Values from experiment

As measured, Nb3Ge (Pm-3n, A15, rapidly quenched) is found to have a superconducting temperature of 17 K.
C4RbHg (stage 1 graphite intercalation compound) was studied experimentally, and its superconducting temperature equals 0.99 K.
Zr (P63/mmc, α, hcp) was studied experimentally, and its superconducting temperature equals 0.53 K.
As measured, NdNi0.64Bi2 is found to have a superconducting temperature of 4 K.
S8ScMo6 (R-3, Mo6PbS8 type) was studied experimentally, and its superconducting temperature equals 3.6 K.
SrPd2P2 (I4/mmm, ThCr2Si2 type) was studied experimentally, and its superconducting temperature equals 0.7 K.
Tl2Ba2Ca2Cu3O10 (ceramic, powder pellet) was studied experimentally, and its superconducting temperature equals 125 K.
As measured, Sr0.6K0.4Fe2As2 (I4/mmm, powder, ThCr2Si2 type, onset, precursor for Sn-added tapes, 20 Oe) is found to have a superconducting temperature of 35.5 K.